In the laboratory, ReO2 (Pbcn, orthorhombic, metal-metal distance in zig-zag chains, for Re-Re) shows a bond length of 2.61 Å.

In the laboratory, FeB (Pnma, FeB type, for B-B) shows a bond length of 1.8 Å.

In the laboratory, Fe2O3 (γ, maghemite, defect inverse spinel, tetrahedral site, for Fe-O) shows a bond length of 1.86 Å.

In the laboratory, ZnS (P63mc, wurtzite, for Zn-S) shows a bond length of 2.36 Å.

According to lab measurements, Ba2CuO2Br (R-3m, for Cu-O) has a bond length of 1.8 Å.

According to lab measurements, Si (Fd-3m, diamond, for Si-Si) has a bond length of 2.34 Å.

According to lab measurements, CeCd2 (hP3-CeCd2 type, for Ce-Ce) has a bond length of 3.45 Å.

According to lab measurements, AlO(OH) (boehmite, mean over the six bonds of the octahedral site, for Al-O) has a bond length of 1.905 Å.

In the laboratory, MnAs (shortest of several Mn-As distances, for Mn-As) shows a bond length of 2.52 Å.

According to lab measurements, TiN (NaCl type, for Ti-N) has a bond length of 2.12 Å.

According to lab measurements, Al (for Al-Al) has a bond length of 2.851 Å.

According to lab measurements, FeSi2 (P4/mmm, α, for Fe-Si) has a bond length of 2.36 Å.

In the laboratory, K2FeF5 (average, bridging F, for Fe-F) shows a bond length of 2.02 Å.

In the laboratory, MnSiN2 (Pna21, β-NaFeO2 type, mean of 4, for Mn-N) shows a bond length of 2.115 Å.

In the laboratory, Ag3CuS2 (jalpaite, shorter of two Ag-S bonds, for Ag-S) shows a bond length of 2.5 Å.

In the laboratory, Eu2SiO4 (Pnma, β, orthorhombic Pnma, average over 7-coordinate Eu2 site, for Eu-O) shows a bond length of 2.57 Å.

In the laboratory, (NH4)2CuCl4 (distorted K2NiF4 type, four short bonds of distorted octahedron, for Cu-Cl) shows a bond length of 2.31 Å.

In the laboratory, SiO2 (α-quartz, average Si-O distance, for Si-O) shows a bond length of 1.61 Å.

In the laboratory, P (white, for P-P) shows a bond length of 2.209 Å.

In the laboratory, VO2 (P42/mnm, rutile, shortest V-V distance, metallic high-temperature phase, for V-V, along c) shows a bond length of 2.851 Å.

According to lab measurements, Mg (for Mg-Mg) has a bond length of 3.19 Å.

In the laboratory, Li2NH (Fm-3m, fluorite-derived, mean over 4 neighbours, for Li-N) shows a bond length of 2.19 Å.

In the laboratory, BaSe(S2O3)2(H2O)2 (Pnma, for S-Se) shows a bond length of 2.17 Å.

In the laboratory, LiB3O5 (Pna21, shortest B-O distance, three-coordinated B, for B-O) shows a bond length of 1.335 Å.